Experiment gives AlN (P63mc, wurtzite, 300 K) a static permittivity of 8.5.
Experiments find that BaTiO3 (tetragonal, constant stress (free), along a, 298 K) has a static permittivity of 2920.
Experiments find that PbZr0.52Ti0.48O3 (film, at 1 kHz, random orientation) has a static permittivity of 1310.
Experiment gives Si3N4 (amorphous, film, reactively sputtered) a static permittivity of 9.
Experiment gives Rb2CO3 (at 167 kHz, 292 K) a static permittivity of 6.7.
Experiments find that Ca0.66La0.17Nd0.17Ti0.66Ga0.34O3 (ceramic, microwave frequency) has a static permittivity of 49.
Experiment gives Pb0.82La0.21Ti0.9475O3 (film, at 1 kHz, epitaxial single-domain (001) film, along c) a static permittivity of 310.
Experiment gives Ba11Nb8TiO33 (ceramic, at microwave frequency) a static permittivity of 43.5.
Experiments find that H2O (P63/mmc, ice Ih, 253.15 K) has a static permittivity of 99.4.
Experiments find that BeO (ceramic, at 100 GHz) has a static permittivity of 6.7.
Experiment gives Sr2SmTaO6 (complex perovskite, at microwave frequency) a static permittivity of 27.7.
Experiments find that Al2O3 (sapphire, 1 kHz to 10 GHz, along c) has a static permittivity of 11.5.